Task: give the experimental result for BN (ceramic, hexagonal, hot-pressed, 97% BN, perpendicular to molding pressure, 1251 K).
Answer: thermal conductivity 31 W/(m K)

Q: What thermal conductivity has been measured for Sn (250 K)?
A: 70 W/(m K).

Task: give the experimental result for Mo (highest-purity specimen, 100 K).
Answer: thermal conductivity 179 W/(m K)

Q: What thermal conductivity has been measured for Cu (oxygen free, 99.9% pure, 373 K)?
A: 391 W/(m K).

Task: give the experimental result for Si0.7Ge0.3.
Answer: thermal conductivity 10 W/(m K)

Task: give the experimental result for La (α, dhcp, 300 K).
Answer: thermal conductivity 14 W/(m K)

Task: give the experimental result for Ge0.25Si0.75 (296 K).
Answer: thermal conductivity 8.5 W/(m K)

Task: give the experimental result for Si (isotopically pure 28Si, at conductivity maximum, 26.5 K).
Answer: thermal conductivity 29000 W/(m K)

Q: What thermal conductivity has been measured for Fe?
A: 79 W/(m K).

Task: give the experimental result for InAs (zincblende, 298 K).
Answer: thermal conductivity 27 W/(m K)

Task: give the experimental result for CaWO4 (tetragonal).
Answer: thermal conductivity 4 W/(m K)

Task: give the experimental result for (Sm0.5La0.5)2(Zr0.8Ce0.2)2O7 (ceramic, pyrochlore, average over temperature).
Answer: thermal conductivity 0.82 W/(m K)

Q: What thermal conductivity has been measured for Ag (99.9% pure, 273 K)?
A: 410 W/(m K).

Q: What thermal conductivity has been measured for CaCO3 (R-3c, calcite, in the basal plane, 273 K)?
A: 4.3 W/(m K).

Task: give the experimental result for Pb0.995Sn0.005Te0.997I0.003 (Fm-3m, 6.1e+19 carriers per cm³, rock-salt, lattice part, n-type, iodine-doped, 298 K).
Answer: thermal conductivity 1.5 W/(m K)

Q: What thermal conductivity has been measured for LiF (500 K)?
A: 7.5 W/(m K).